Experimental results

CdTe | measured | elastic constant C44 19.9 GPa
CuI (F-43m, sphalerite) | measured | elastic constant C44 18.2 GPa
MgO(Al2O3)3.5 (spinel, 298 K) | measured | elastic constant C44 157 GPa
CsI (Pm-3m, CsCl structure, adiabatic, 4.2 K) | measured | elastic constant C44 8.25 GPa
SrO (200 K) | measured | elastic constant C44 59.5 GPa
CdS | measured | elastic constant C44 14 GPa
Y3Al5O12 (Ia-3d, garnet) | measured | elastic constant C44 115 GPa
Na (300 K) | measured | elastic constant C44 4.5 GPa